Reported measurements

## V3Si
Experimental results
electron–phonon coupling constant: 1.1

## Mo0.240Re0.204Ru0.299Pd0.117Pt0.140 (hcp)
Experimental results
electron–phonon coupling constant: 0.49

## Nb75Ge25 (amorphous, from McMillan equation with mu* = 0.13, McMillan)
Experimental results
electron–phonon coupling constant: 0.63